compound & method & electron mobility [cm²/(V s)] \\
\hline
ZnO (film, 5.1e+19 carriers per cm³, Ga-doped, n-type, N-implanted 2e16 cm-2, annealed in O2 at 550 C, Hall) & experiment & 21 \\
GaSb (representative value, 298 K) & experiment & 4000 \\
Cd0.91In0.09Cr2Se4 (Fd-3m, spinel, n-type, In-doped, Hall, 300 K) & experiment & 65 \\
CuInSe2 (I-42d, chalcopyrite, preliminary measurement) & experiment & 300 \\
GaN (film, 5e+16 carriers per cm³, unintentionally doped n-type, approximate, Hall, 300 K) & experiment & 650 \\
CdSnAs2 (298 K) & experiment & 25000 \\
SiC (F-43m, film, 2.4e+16 carriers per cm³, 3C, undoped n-type CVD epilayer on Si(100), Hall, 298 K) & experiment & 729 \\
In2O3 (film, 2.1e+20 carriers per cm³, sputtered on unheated polyester) & experiment & 29 \\
SnO2 (film, 9e+20 carriers per cm³, As-doped, CVD, Hall) & experiment & 45 \\
Si (film, 1.9e+20 carriers per cm³, phosphorus-doped polycrystalline PECVD film, Hall) & experiment & 26 \\
GaAs0.88P0.12 (film, undoped n-type epitaxial layer, 5e15 to 1e16 electrons per cm3, Hall, 298 K) & experiment & 5200 \\
CaSnO3 (film, 3.3e+19 carriers per cm³, La-doped n-type, epitaxial, maximum value, 298 K) & experiment & 42 \\
GaAs (low field, 500 K) & experiment & 5000 \\
In0.83Ga0.17As0.38P0.62 (film, 1.9e+17 carriers per cm³, undoped n-type LPE layer, nominal composition, Hall, 300 K) & experiment & 1970 \\
CdS (film, cubic, n-type, chemical bath deposited at 55 C, grain-boundary limited, Hall) & experiment & 0.32 \\
Te (drift, 290 K) & experiment & 1170 \\
PbSe (largest measured, nearly pure, 300 K) & experiment & 1000 \\
GaAs (film, 5.2e+14 carriers per cm³, n-type, lightly Si-doped, MOVPE with H2 carrier gas, Hall, 300 K) & experiment & 7620 \\
GaAs (undoped bulk, 298 K) & experiment & 8500 \\
Cd2InSbO6 (amorphous, film, 2.1e+20 carriers per cm³, sputtered in pure Ar, approximate value, Hall) & experiment & 26 \\
HgTe (highest reported, 300 K) & experiment & 35000 \\
PbS (lightly doped, 300 K) & experiment & 600 \\
Al0.85Ga0.15As (film, 1.5e+17 carriers per cm³, n-type, Te-doped, LPE, Hall) & experiment & 389 \\
CdSnP2 (I-42d, 1e+17 carriers per cm³, chalcopyrite, n-type, nominally pure, solution-grown, typical value) & experiment & 2000 \\
VO2 & experiment & 0.1 \\
Hg0.756Cd0.244Te (film, 1.1e+16 carriers per cm³, n-type, In-doped MBE layer; temperature not stated for mobility (lifetime quoted at 80 K)) & experiment & 100000 \\
Ba8Al15Si31 (type I clathrate, 298 K) & experiment & 7.4 \\
Si (sputtering target, resistivity 1000 ohm cm) & experiment & 1100 \\
ZnO (film, 2.2e+17 carriers per cm³, n-type, c-axis-oriented epitaxial film on sapphire, in the basal plane, Hall, 300 K) & experiment & 10 \\
GaAs (film, 6.6e+14 carriers per cm³, n-type vapour phase epitaxial, carriers given as N_D-N_A, Hall, 78 K) & experiment & 106000 \\
BaTiO3 (cubic perovskite, approximate, above the Curie point) & experiment & 0.5 \\
SnSe2 (n-type) & experiment & 33 \\